Laboratory data

Zr (1800 K) | measured | thermal conductivity 0.285 W/(cm K)
TiO2 (polycrystal, recommended value, 99.5% pure, 98% dense, 400 K) | measured | thermal conductivity 0.0701 W/(cm K)